Measured properties

By experiment, one obtains for Fe2O3 (film, α, anomalous ferromagnetic-like sputtered film, antiferromagnetic in bulk, 298 K) a saturation magnetisation of 0.0565 T. By experiment, one obtains for Fe (polycrystal, saturation induction, ingot iron) a saturation magnetisation of 2.14 T. Measurements on Co (298 K) yield a saturation magnetisation of 1.797 T. By experiment, one obtains for CrO2 (300 K) a saturation magnetisation of 0.651 T.